| compound | unit cell, measured |
|---|---|
| Sm1.5Gd0.5Fe14Co3N2.8 (R-3m, powder, Th2Zn17 type, 298 K) | a = 8.715 Å, c = 12.75 Å |
| Mg2P2O7 (β) | a = 6.494 Å, b = 8.28 Å, c = 4.522 Å |